Reported measurements

[measured] La2.1Pb2Bi5.9S14: band gap = 0.9 eV
[measured] Si (approximate value, 300 K): band gap = 1.1 eV
[measured] In2Se3 (β, extrapolated to 0 K, assuming intrinsic conduction, electrical conductivity): band gap = 1.4 eV
[measured] K2Cu2GeS4 (monoclinic): band gap = 2.3 eV
[measured] ZnIn2Te4 (indirect, unpolarized, reflection, 300 K): band gap = 1.4 eV
[measured] AgGaTe2 (I-42d, chalcopyrite, 300 K): band gap = 1.3 eV
[measured] La2O3: band gap = 5.7 eV
[measured] AlN (P63mc, wurtzite, 0 K value from Varshni fit, 0 K): band gap = 6.0 eV